Co(NH3)4(NO2)2I (cis isomer, 298 K) | experimental | formation enthalpy -746 kJ/mol
NiSb | experimental | formation enthalpy -68 kJ/mol
MoSi2 (tetragonal, 298 K) | experimental | formation enthalpy -132 kJ/mol
Ca3Fe2Si3O12 (andradite, 298.15 K) | experimental | formation enthalpy -5770 kJ/mol
Sc2O3 (298 K) | experimental | formation enthalpy -1910 kJ/mol
Gd2O3 (cubic, 298 K) | experimental | formation enthalpy -1830 kJ/mol
CaMnSi2O6 (C2/c, clinopyroxene, 298 K) | experimental | formation enthalpy -2950 kJ/mol
CoAl (β-brass type, 298 K) | experimental | formation enthalpy -110 kJ/mol
SbO2 | experimental | formation enthalpy -475 kJ/mol
CsPu2Cl7 (derived from reaction data, 298.15 K) | experimental | formation enthalpy -2400 kJ/mol
CoAl2O4 (cubic, 298 K) | experimental | formation enthalpy -1950 kJ/mol
Ni3N (298 K) | experimental | formation enthalpy 0.81 kJ/mol
Hg2Cl2 (298 K) | experimental | formation enthalpy -265 kJ/mol
GaPO4 (trigonal) | experimental | formation enthalpy -1410 kJ/mol
NH4NO3 (III, 291 K) | experimental | formation enthalpy -364 kJ/mol
Fe2SiO4 (298 K) | experimental | formation enthalpy -1450 kJ/mol
Be13U (298.15 K) | experimental | formation enthalpy -164 kJ/mol
Cr2Se3 (derived from transport rate data) | experimental | formation enthalpy -268 kJ/mol
KNO2 (orthorhombic, 298.15 K) | experimental | formation enthalpy -370 kJ/mol
ZnFe2O4 (298 K) | experimental | formation enthalpy -1180 kJ/mol
La2S3 (298 K) | experimental | formation enthalpy -1220 kJ/mol
MnO2 (amorphous, precipitate, 298 K) | experimental | formation enthalpy -502 kJ/mol
Na3PO4(H2O)12 (P-3c1, 298.15 K) | experimental | formation enthalpy -5480 kJ/mol
VO (298 K) | experimental | formation enthalpy -432 kJ/mol
XeO3 (solid, 298 K) | experimental | formation enthalpy 402 kJ/mol
MgCr2O4 (Fd-3m, spinel, 298 K) | experimental | formation enthalpy -1780 kJ/mol
WCl5 (monoclinic, 298 K) | experimental | formation enthalpy -514 kJ/mol
CaF2 (Fm-3m, fluorite, 298.15 K) | experimental | formation enthalpy -1230 kJ/mol
CdO (298 K) | experimental | formation enthalpy -256 kJ/mol
Mg3Si4O10(OH)2 (talc) | experimental | formation enthalpy -5920 kJ/mol
H2SeO3 (orthorhombic) | experimental | formation enthalpy -525 kJ/mol
KIO3 (298 K) | experimental | formation enthalpy -501 kJ/mol